compound & method & unit cell \\
\hline
Bi2Sr2Ca2Cu3O10 (ceramic, 2223, Pb partly substituted for Bi, made with Ca2PbO4 addition) & experiment & a = 3.821 Å, c = 37.1 Å \\